Experimental results

Ca10(SiO4)3(SO4)3F2 (fluorellestadite, natural sample, minor P and Al) | measured | unit cell a = 9.485 Å, c = 6.916 Å
NH3SO3 (orthorhombic) | measured | unit cell a = 8.066 Å, b = 8.115 Å, c = 9.255 Å